Measured properties

According to lab measurements, Mg2Si (Fm-3m, 0 K) has a band gap of 0.8 eV.

In the laboratory, Ga0.83In0.17As (film, 300 K) shows a band gap of 1.2 eV.

According to lab measurements, SiC (6H, indirect) has a band gap of 3.0 eV.

In the laboratory, AlN shows a band gap of 6.0 eV.

In the laboratory, PtS2 (indirect) shows a band gap of 1.0 eV.

In the laboratory, GaAs (direct, corrected for exciton absorption, optical absorption, 294 K) shows a band gap of 1.4 eV.

In the laboratory, AlAs (F-43m, zincblende) shows a band gap of 2.3 eV.

In the laboratory, InAs (direct) shows a band gap of 0.4 eV.